Laboratory data

formula & method & linear thermal expansion coefficient [10⁻⁶/K] \\
\hline
Cu2V2O7 (α, orthorhombic, average, non-linear region, slight microporosity, 470 to 610 K) & experiment & -2.4 \\
Y2C3 (I-43d, polycrystal, Pu2C3 type, 373 to 1173 K) & experiment & 10.3 \\
Cr7C3 (hexagonal) & experiment & 11.7 \\
Al2O3 (ceramic, 99.5% sintered) & experiment & 6.3 \\
Al2O3 (ceramic, 99.5% purity, 298 to 573 K) & experiment & 6.6 \\
I2 (293 to 373 K) & experiment & 93.6 \\
Al (711 K) & experiment & 29.8 \\
SiO2 (amorphous, silica glass, 298 K) & experiment & 0.6 \\
Cu0.58Ni0.42 (mean coefficient, 273 to 373 K) & experiment & 15.2 \\
In (along c, 400 K) & experiment & -42 \\
Nb5Si3 (I4/mcm, powder, Cr5B3 type, along a, 293 to 773 K) & experiment & 7.8 \\
Cd (423 K) & experiment & 30.2 \\
HfO2 (monoclinic, along b, 293 to 1073 K) & experiment & 1.2 \\
Ca (273 to 673 K) & experiment & 22.3 \\
CuInSe2 (I-42d, chalcopyrite, along a, 273 K) & experiment & 8.32 \\
LiYF4 (Nd-doped laser crystal, along a) & experiment & 13 \\